## CsH (Pm-3m, CsCl type, to CrB type)
Measured results
transition pressure: 17.5 GPa

## I (to monatomic metallic lattice, approximate)
Measured results
transition pressure: 21 GPa

## KF (Fm-3m, NaCl type, to CsCl type (coordination 6 to 8))
Measured results
transition pressure: 4 GPa

## H2O (ice VI, to ice VIII, 240 K)
Measured results
transition pressure: 1.9 GPa

## HgIn2Te4 (to metallic phase, on increasing pressure)
Measured results
transition pressure: 4.8 GPa

## KCl (Fm-3m, NaCl type, to CsCl type (coordination 6 to 8))
Measured results
transition pressure: 1.95 GPa

## GaP (ZnS type, to NaCl or NiAs type, coordination 4 to 6)
Measured results
transition pressure: 26 GPa

## LiVO3 (second high-pressure chain phase, to third phase, chain structure retained)
Measured results
transition pressure: 4.5 GPa

## Fe (P63/mmc, ε, to α, onset on decreasing pressure, 463 K)
Measured results
transition pressure: 8.2 GPa

## La (c (cubic close-packed), to hR24)
Measured results
transition pressure: 7 GPa

## H2O (Pn-3m, ice VII, to ice X (proton symmetrization))
Measured results
transition pressure: 90 GPa

## GaN (P63mc, wurtzite, to rocksalt)
Measured results
transition pressure: 50 GPa

## HgBr2 (between modifications I and II, 473 K)
Measured results
transition pressure: 0.255 GPa

## Li (Im-3m, β (bcc, W type), to γ, fcc Cu type)
Measured results
transition pressure: 6.9 GPa

## NH4Br (solid, 436.6 K)
Measured results
transition pressure: 0.03 GPa

## Bi (third of three listed transitions, pressure calibration point)
Measured results
transition pressure: 7.7 GPa